Experiment gives LiI(H2O)3 (P63/mmc, H4_18 type, 298 K) a heat capacity of 181 J/(mol K).